Laboratory data

composition, source, density [g/cm³]
"Na4SnBe2(Si3O9)2(H2O)2 (C2/c, sorensenite, from X-ray cell)", experimental, 2.92
"HfSnS3 (orthorhombic, calculated from X-ray cell)", experimental, 5.578